Values from experiment

Experiment gives Ca2MnO4 (I4/mmm, powder, K2NiF4 type, along a, 298 K) a unit cell of a = 3.67 Å.
Experiment gives AlB12 (γ) a unit cell of a = 16.6 Å, b = 17.5 Å, c = 10.2 Å.
Experiment gives Ta2S (orthorhombic) a unit cell of a = 7.38 Å, b = 5.57 Å, c = 15.2 Å.
Experiment gives GaAs (film, low-temperature-grown (LT-GaAs)) a unit cell of a = 5.66 Å.
Experiment gives PbLu3Nb6Cl15O6 (Pn-3, 293 K) a unit cell of a = 13.83 Å.
Experiments find that GaP (cubic, 300 K) has a unit cell of a = 5.45 Å.
Experiments find that Pb8Zn3Cu(OH)16(SO4)4(H2O)4 (cuprocherokeeite) has a unit cell of a = 12.68 Å, b = 9.46 Å, c = 14.79 Å.
Experiments find that BaC2 (tetragonal) has a unit cell of a = 4.4 Å, c = 7.06 Å.
Experiments find that MnBi (P63/mmc, NiAs type) has a unit cell of a = 4.27 Å, c = 6.15 Å.
Experiment gives TlHg(NO2)3 (perovskite, cubic or pseudocubic cell) a unit cell of a = 5.38 Å.
Experiment gives FeVO4 a unit cell of a = 8.06 Å, b = 9.35 Å, c = 6.71 Å.
Experiments find that Yb2Ni15B9 (298 K) has a unit cell of b = 11.59 Å.
Experiment gives BPO4 (I-4, powder, low-cristobalite type, 298 K) a unit cell of a = 4.34 Å, c = 6.64 Å.
Experiments find that ErNi3Ga2 (HoNi2.6Ga2.4 type) has a unit cell of a = 8.65 Å, c = 4.12 Å.
Experiment gives PbSiO3 (monoclinic) a unit cell of a = 11.21 Å, b = 7.04 Å, c = 12.22 Å.
Experiments find that Cu3Au (Pm-3m, L1_2) has a unit cell of a = 3.75 Å.